Reported measurements

composition	static permittivity (lab-measured)
Ba4.2(Sm0.5La0.5)9.2Ti18O54 (ceramic, at 3.3 GHz)	93
LaAlO3 (film, at 1 MHz, MOCVD film on Pt)	24.8
Al2O3 (sapphire, at 100 MHz)	9.4
LiNbO3 (R3c, unclamped, along c)	30
Al2O3 (commercial alumina, microwave)	10.2
SiO2 (quartz, citrine variety, in the basal plane)	4.55
Ba3Mg0.7Co0.3Ta1.4Nb0.6O9 (ceramic, at microwave frequencies)	27
LiNbO3 (R3c, unclamped, congruent composition, in the basal plane, 298 K)	83.3
KSr2Nb5O15 (tetragonal tungsten bronze, single domain, at 15 kHz, along c, 295 K)	490
NH4Br (solid)	7.2
Cr2O3 (at microwave frequency)	10.3
PbCO3 (288 K)	18.6